Measured properties

composition & method & linear thermal expansion coefficient [10⁻⁶/K] \\
\hline
BeO (P63mc, wurtzite) & experiment & 8.8 \\
Fe (ingot iron, commercial purity, 373 K) & experiment & 13 \\
SiO2 (amorphous, 99.5% silica glass, nominal) & experiment & 0.4 \\
Cs (bcc, 293 to 313 K) & experiment & 97 \\
Sn (500 K) & experiment & 28 \\
Al2O3 (ceramic, 99.5% alumina, commercial grade, 73 to 298 K) & experiment & 3.4 \\
Y2W3O12 (orthorhombic, along a, 473 to 1073 K) & experiment & -9.8 \\
YbB6 (true coefficient, from linear fit in T over 273-973 K, 673 K) & experiment & 7.1 \\
Mg2SiO4 (300 to 1000 K) & experiment & 11 \\
Al2TiO5 (ceramic, microcracked polycrystal, far below crystal average) & experiment & 0.68 \\
CaMgSi2O6 (diopside, along c) & experiment & 7.4 \\
K (293 K) & experiment & 82 \\
MgF2 (293 K) & experiment & 10 \\
Mg (673 K) & experiment & 29 \\
SiO2 (low quartz, 273 to 373 K) & experiment & 12 \\
Au0.120Ag0.880 (273 to 373 K) & experiment & 18 \\
Si3N4 (ceramic, gas-pressure sintered with sintering aids, 298 to 1273 K) & experiment & 3.4 \\
GaN (P63mc, wurtzite, along a) & experiment & 5.6 \\
Pb (Fm-3m, A1) & experiment & 27 \\
Tl3AsSe3 (hexagonal, along c) & experiment & 18 \\
SiC (298 to 1673 K) & experiment & 4.4 \\
Si (cubic, 600 K) & experiment & 3.7 \\
Mg2Al4Si5O18 (ceramic, cordierite, 97% dense, 473 K) & experiment & 1.3 \\
LaNbO4 (I41/a, tetragonal scheelite-type, average above the monoclinic-tetragonal transition) & experiment & 8.4 \\